{"formula": "Ba16Cu3Ir10O39 (P321)", "source": "measured", "unit cell": "a = 10.134 Å, c = 35.056 Å"}
{"formula": "MnNiSi0.6Ge0.4", "source": "measured", "unit cell": "a = 5.962 Å, b = 3.651 Å, c = 6.963 Å"}
{"formula": "LaNiO3 (pseudocubic perovskite)", "source": "measured", "unit cell": "a = 3.84 Å"}
{"formula": "LiIn (Fd-3m, NaTl type, 300 K)", "source": "measured", "unit cell": "a = 6.79 Å"}